K2OsCl5N (189Os 69.6 keV transition, given as e2qQ/4 of the 3/2 ground state, for Os) by measurement -> quadrupole splitting 3.2 mm/s
Ce(Co0.98Fe0.02)Ge3 (polycrystal, paramagnetic state, above 20 K, for Fe) by measurement -> quadrupole splitting 0.39 mm/s
EuBa2Fe0.03Cu2.97O7 (powder, doublet A, gamma ray parallel to aligned c axis, for Fe, 77 K) by measurement -> quadrupole splitting 2 mm/s
Fe3(PO4)2(OH)2(H2O)8 (ferrolaueite, Fe3+, 10% area, natural mineral, for Fe, 298 K) by measurement -> quadrupole splitting 0.32 mm/s
FeCl2(H2O) (for Fe, 298 K) by measurement -> quadrupole splitting 2.1 mm/s
SnO2 (for Sn, 295 K) by measurement -> quadrupole splitting 0.56 mm/s
Fe2O3 (powder, haematite, magnetically split sextet; minority phase in mixture, for Fe, 295 K) by measurement -> quadrupole splitting 0.22 mm/s
CsFeF4 (for Fe, 296 K) by measurement -> quadrupole splitting 1.6 mm/s
NbSn2 (for Sn) by measurement -> quadrupole splitting 2.1 mm/s
Fe2O3 (α, magnetically split sextet, first of two fitted components, for Fe, 298 K) by measurement -> quadrupole splitting 0.24 mm/s
FeS2 (Pa-3, pyrite, for Fe) by measurement -> quadrupole splitting 0.62 mm/s
CaTi0.70Fe0.30O2.85 (octahedral site, for Fe, 295 K) by measurement -> quadrupole splitting 0.63 mm/s
SrFe12O19 (P63/mmc, powder, magnetoplumbite, 2b site, for Fe, 298 K) by measurement -> quadrupole splitting 2.2 mm/s
Fe3(PO4)2(OH)2(H2O)8 (ferrolaueite, Fe3+, 41% area, natural mineral, for Fe, 298 K) by measurement -> quadrupole splitting 0.66 mm/s
FeZnF5(H2O)7 (for Fe, 195 K) by measurement -> quadrupole splitting 0.47 mm/s
FeSiO3 (P21/c, powder, clinoferrosilite, M2 site, Fe2+, for Fe, 298 K) by measurement -> quadrupole splitting 2 mm/s